[measured] Ag (fcc): Debye temperature = 227 K
[measured] VC0.83 (calorimetric): Debye temperature = 466 K
[measured] PbF2: Debye temperature = 225 K
[measured] Mo (Im-3m, bcc): Debye temperature = 379 K
[measured] In (tetragonal, from specific heat between θ/2 and θ, calorimetric): Debye temperature = 110 K
[measured] K (Im-3m, bcc): Debye temperature = 89 K
[measured] Si (Fd-3m, diamond, low-temperature limit, calorimetric): Debye temperature = 636 K
[measured] Au (mostly from very low temperature heat capacity, calorimetric): Debye temperature = 165 K
[measured] Al (Fm-3m, fcc): Debye temperature = 398 K
[measured] LuGa3 (Pm-3m, AuCu3 type, Bloch-Grüneisen fit to resistivity, resistivity): Debye temperature = 187 K
[measured] La (for T near half the Debye temperature, calorimetric): Debye temperature = 130 K
[measured] NbNi2Sn (Heusler): Debye temperature = 206 K
[measured] Ti2AlC0.5N0.5 (211 MAX phase, calorimetric): Debye temperature = 724 K
[measured] C48Cs (calorimetric): Debye temperature = 319 K
[measured] CoO (Fm-3m, NaCl structure, from measured elastic constants, elastic): Debye temperature = 514 K
[measured] Mo: Debye temperature = 470 K
[measured] NH4I (Fm-3m, NaCl structure, from measured elastic constants, elastic): Debye temperature = 119 K
[measured] Cd (hexagonal): Debye temperature = 172 K
[measured] In (from data near half the Debye temperature, calorimetric): Debye temperature = 140 K
[measured] Os (low-temperature limit, calorimetric): Debye temperature = 500 K
[measured] Cr: Debye temperature = 403 K
[measured] Pb (approximate value): Debye temperature = 88 K
[measured] Ba8Cu6Ge40 (clathrate, diffraction): Debye temperature = 258 K
[measured] GaAs (0 K): Debye temperature = 344 K
[measured] Pd (Fm-3m, fcc, calorimetric, 0 K): Debye temperature = 283 K
[measured] Pr (low-temperature limit): Debye temperature = 152 K
[measured] MnF2 (P42/mnm, rutile, from Hill average sound velocities at room temperature, elastic, 298 K): Debye temperature = 397.5 K
[measured] Co (from specific heat at very low temperatures, calorimetric): Debye temperature = 443 K
[measured] KCl: Debye temperature = 229 K
[measured] InAs (calorimetric, 80 K): Debye temperature = 288 K
[measured] Cu (from slope of C/T against T^2, calorimetric): Debye temperature = 343 K
[measured] LaIn3 (Pm-3m, AuCu3 type, fit to heat capacity over 7-300 K, calorimetric): Debye temperature = 170 K